Laboratory data

According to lab measurements, PbZr0.45Ti0.55O3 (ceramic) has a ferroelectric Curie temperature of 400 °C.
According to lab measurements, KTa0.6Nb0.4O3 has a ferroelectric Curie temperature of 40 °C.
In the laboratory, Li0.5Nb0.5Ti0.1O1.7 (Ti-doped stoichiometric LiNbO3) shows a ferroelectric Curie temperature of 1078 °C.
In the laboratory, (BiFeO3)0.66(BaTiO3)0.3(BiMg0.5Ti0.5O3)0.04 shows a ferroelectric Curie temperature of 482 °C.
According to lab measurements, PbZr0.52Ti0.48O3 (perovskite, cubic to tetragonal on cooling) has a ferroelectric Curie temperature of 380 °C.
According to lab measurements, SbSI has a ferroelectric Curie temperature of 22 °C.
According to lab measurements, LiNbO3 (trigonal 3m) has a ferroelectric Curie temperature of 1150 °C.
According to lab measurements, Pb(Zr0.95Ti0.05)O3 (ceramic) has a ferroelectric Curie temperature of 242 °C.
In the laboratory, Bi0.5Na0.5TiO3 (perovskite) shows a ferroelectric Curie temperature of 320 °C.
According to lab measurements, Bi0.73Ba0.27Fe0.69Ti0.29Zn0.02O3 (ceramic, coarse-grained, doped with 0.17 wt% MnO2) has a ferroelectric Curie temperature of 510 °C.
In the laboratory, Ba0.54Sr0.46Nb2O6 (on cooling, doped with 0.5 wt% Y2O3) shows a ferroelectric Curie temperature of 121 °C.
In the laboratory, Pb1.1Ti0.2Nb1.8O6 (at Ti solubility limit) shows a ferroelectric Curie temperature of 590 °C.